When Hg (solid, at melting point) is measured, the cohesive energy is 0.694 eV per atom.